Measured properties

When Cu(NH3)4SO4(H2O) is measured, the unit cell is a = 7.08 Å, b = 12.14 Å, c = 10.68 Å.